| formula | Young's modulus [GPa], experimental |
|---|---|
| Al (99.99% purity, 293 K) | 69 |
| Cu (polycrystal, oxygen-free copper, half-hard wrought) | 117 |
| SiO2 (polycrystal, trigonal, isotropic average from single-crystal data, 293 K) | 95 |
| Ca3Co4O9 | 84 |